Laboratory data

| formula | unit cell, measured |
|---|---|
| LiMn2O4 (Fd-3m, spinel) | a = 8.241 Å |
| NiMnO3 (R-3, ilmenite) | a = 4.905 Å, c = 13.582 Å |
| Sr (Fm-3m, fcc, 293 K) | a = 6.075 Å |
| CaFeF5 | a = 5.5 Å, b = 10.05 Å, c = 7.584 Å |
| TlO1.52 (Ia-3, cubic, D5_3 type) | a = 10.54 Å |
| HBO2 (cubic) | a = 8.87 Å |
| KTiO2F (Pm-3m, cubic perovskite) | a = 3.961 Å |
| LiC12 | c = 7.066 Å |
| HfTe1.94 (P-3m1, CdI2 type, disordered) | a = 3.949 Å, c = 6.651 Å |
| Fe2SiO4 (fayalite) | a = 10.471 Å, b = 6.086 Å, c = 4.818 Å |
| Dy2Fe17N3 | a = 8.64 Å, c = 8.45 Å |
| Bi2BaNb2O9 (I4/mmm, Aurivillius) | a = 3.93 Å, c = 25.658 Å |
| ZrGeO4 (I41/a, scheelite) | a = 4.871 Å, c = 10.57 Å |
| NdTiO3 (orthorhombic, Pbnm, 298 K) | a = 5.495 Å, c = 7.779 Å |
| SmAu1.15Ga2.85 (I4/mmm, Al4Ba type) | a = 4.238 Å, c = 10.845 Å |
| Al2(UO2)3(PO4)2(OH)6(H2O)10 (phuralumite) | a = 13.836 Å, b = 20.918 Å, c = 9.428 Å |